Experimental results

Q: What refractive index has been measured for CeO2 (film, average over film preparations)?
A: 2.2.